Measured properties

compound, source, resistivity [μΩ cm]
Cu (hard-drawn high-conductivity copper), measured, 1.8
"C (graphite, pyrolytic graphite, oriented crystallites, in the basal plane)", measured, 200
"Nb (Im-3m, bcc, 673 K)", measured, 34
"Be (99.99 wt% pure, in the basal plane, 293 K)", measured, 3.2
"TaB (orthorhombic, 298 K)", measured, 100
TaN (approximate value), measured, 200
"Ta (residual resistivity subtracted, 80 K)", measured, 2.5
"Ba (Im-3m, bcc)", measured, 29
"Cs (solid phase at melting point, 300 K)", measured, 19
Pt0.779Rh0.221 (13 wt% Rh), measured, 20
W2B5 (293 K), measured, 43
"Co (film, lowest reported thin-film value, 295 K)", measured, 5.4
Cr (273 K), measured, 12
"Cu0.990Zn0.010 (polycrystal, 400 K)", measured, 2.7
Cu (1179 K), measured, 8.5
"Pu (β, 405 K)", measured, 110
Fe0.052Ni0.948 (273 K), measured, 9.7
Pt0.892Rh0.108 (nominal 6 wt% Rh), measured, 18
Fe0.512Ni0.488 (50 wt% Ni), measured, 34
Fe0.717Al0.283 (16 wt% Al), measured, 140
Cu0.8Ni0.2 (80 K), measured, 24
"Sc (P63/mmc, hcp (α), along a, 298 K)", measured, 64
Zn (293 K), measured, 6.1
Sn (293 K), measured, 13